When LiNa5Mo9O30 (along a) is measured, the longitudinal speed of sound is 4100 m/s.
Researchers measured BN (F-43m, zinc blende, orientational average) and found that its longitudinal speed of sound is 16000 m/s.
When Ni (293 K) is measured, the longitudinal speed of sound is 5700 m/s.
Researchers measured PbSe (Fm-3m, rock salt, along [100], 300 K) and found that its longitudinal speed of sound is 3860 m/s.